Reported measurements

formula	melting point (experimental) [°C]
LiSrH3 (Pm-3m, inverse perovskite, congruent)	745
Mo2C (cph (L'_3))	2475
KI	680
ZrC (maximum melting point of the ZrC phase)	3420